Reported measurements

composition & method & density [g/cm³] \\
\hline
SrAl3(PO4)2(OH)5(H2O) (R-3m, goyazite) & experiment & 3.3 \\
B2O3 (amorphous, vitreous, nearly anhydrous, 20 ppm water) & experiment & 1.8 \\
C (film, C60 fullerite, approximate) & experiment & 1.7 \\
ZnTe (sphalerite, 300 K) & experiment & 5.6 \\
Pb7Sb8S19 (heteromorphite, monoclinic, calculated from X-ray cell) & experiment & 5.8 \\
Al6Si2O13 (mullite, synthetic) & experiment & 3.2 \\
AgTe (empressite, given as specific gravity, 298 K) & experiment & 7.5 \\
PuSi (Pnma, FeB type) & experiment & 10 \\
Ti5Si3 (P63/mcm, D8_8, calculated from lattice constants) & experiment & 4.3 \\
SrSO4 (Pnma, celestine) & experiment & 4 \\
Cu3(CO3)2(OH)2 (azurite, specific gravity) & experiment & 3.8 \\
TiO2 (P42/mnm, rutile, 298 K) & experiment & 4.2 \\